Measured properties

As measured, La0.8Ca0.2Cr0.9Co0.1O3 (ceramic, 1173 K) is found to have a linear thermal expansion coefficient of 11.65 10⁻⁶/K.
As measured, V (294 K) is found to have a linear thermal expansion coefficient of 8.94 10⁻⁶/K.
As measured, Si3N4 (ceramic, 298 K) is found to have a linear thermal expansion coefficient of 2.2 10⁻⁶/K.
As measured, V (body-centered cubic, 296 to 1373 K) is found to have a linear thermal expansion coefficient of 10.87 10⁻⁶/K.
Be (in the basal plane, 291 to 493 K) was studied experimentally, and its linear thermal expansion coefficient equals 15 10⁻⁶/K.
As measured, Mg (at STP) is found to have a linear thermal expansion coefficient of 25 10⁻⁶/K.
As measured, HfC0.95 (83 to 299 K) is found to have a linear thermal expansion coefficient of 4.3 10⁻⁶/K.
Pt (thermocouple wire, >99.99% Pt, 293 to 873 K) was studied experimentally, and its linear thermal expansion coefficient equals 9.3 10⁻⁶/K.